Experimental results

BaF2 | experimental | heat of fusion 23.36 kJ/mol
CaC2 | experimental | heat of fusion 32 kJ/mol